Measured properties

ZnSiF6(H2O)6 (hexagonal) was studied experimentally, and its density equals 2.104 g/cm³.

Fe2(TeO3)2(SO4)(H2O)3 (Pna21, poughite, measured specific gravity) was studied experimentally, and its density equals 3.75 g/cm³.

Ta2B (tetragonal) was studied experimentally, and its density equals 15.2 g/cm³.

As measured, CsBr (Pm-3m, CsCl type, 293 K) is found to have a density of 4.44 g/cm³.

ThB4 (P4/mbm, tetragonal, D1e type, calculated from X-ray cell) was studied experimentally, and its density equals 8.45 g/cm³.

As measured, Ba3Cu2Fe24O41 (Z-type hexaferrite) is found to have a density of 5.37 g/cm³.

As measured, FeTiH1.93 (298 K) is found to have a density of 5.47 g/cm³.

As measured, ZnSe is found to have a density of 5.263 g/cm³.

Cu(UO2)2(AsO4)2(H2O)12 (zeunerite) was studied experimentally, and its density equals 3.39 g/cm³.

PbWO4 was studied experimentally, and its density equals 8.24 g/cm³.

As measured, K2LaI5 (Ce-doped) is found to have a density of 4.4 g/cm³.

VC (Fm-3m, NaCl type) was studied experimentally, and its density equals 5.65 g/cm³.

As measured, Na2SrBa2Al4F20 (bøgvadite) is found to have a density of 3.85 g/cm³.

Cr (298 K) was studied experimentally, and its density equals 7.22 g/cm³.

Zn6Al6(SO4)2(OH)26(H2O)5 (zincaluminite, specific gravity) was studied experimentally, and its density equals 2.26 g/cm³.

BeAl2O4 (chrysoberyl, specific gravity, natural mineral) was studied experimentally, and its density equals 3.73 g/cm³.

MgAl2O4 (cubic) was studied experimentally, and its density equals 3.55 g/cm³.

As measured, Bi0.9Dy0.1FeO3 (ceramic, rhombohedral perovskite, X-ray density, nominal composition) is found to have a density of 8.31 g/cm³.

As measured, NaGa6Sb7Te8Cl24 (triclinic, calculated from X-ray cell, 100 K) is found to have a density of 3.84 g/cm³.

As measured, K4Si4Te10 (orthorhombic) is found to have a density of 3.79 g/cm³.

As measured, BiBr3 is found to have a density of 5.69 g/cm³.

As measured, Na6(B4O5(OH)4)3(H2O)8 (tincalconite) is found to have a density of 1.88 g/cm³.

AlOCl (Pmmn, powder, X-ray density) was studied experimentally, and its density equals 2.6 g/cm³.

As measured, SiO2 (amorphous, film, LPCVD from SiH4 + O2 at 450 C, contains H) is found to have a density of 2.1 g/cm³.

CuAl6(PO4)4(OH)8(H2O)5 (turquoise) was studied experimentally, and its density equals 2.84 g/cm³.

As measured, Al2(OH)2Si4O10 (P-1, pyrophyllite 1Tc) is found to have a density of 2.8 g/cm³.

As measured, K2NaRhF6 (Fm-3m, powder, elpasolite) is found to have a density of 3.57 g/cm³.

WSe2 (P63/mmc, 2H) was studied experimentally, and its density equals 9.35 g/cm³.

As measured, Ag (rounded value, 298 K) is found to have a density of 10.5 g/cm³.

As measured, CuI (marshite, cubic) is found to have a density of 5.67 g/cm³.

As measured, KEuSiS4 (monoclinic, calculated from X-ray cell, 170 K) is found to have a density of 3.345 g/cm³.

As measured, CaWO4 (I41/a, scheelite, specific gravity of mineral) is found to have a density of 6.1 g/cm³.